Measured properties

composition, source, cohesive energy [eV per atom]
"SrO (atomization enthalpy at 298 K, from measured heats, 298 K)", experimental, 5.2
"Ar (solid, 0 K)", experimental, 0.08
"V4O7 (triclinic, 0 K)", experimental, 6.0567
"Nb2O5 (atomization enthalpy at 298 K, from measured heats, 298 K)", experimental, 6.85
Hf (heat of condensation), experimental, 6.33
"C (graphite, 0 K)", experimental, 7.45
Fe (298 K), experimental, 4.13
Sc (0 K), experimental, 3.93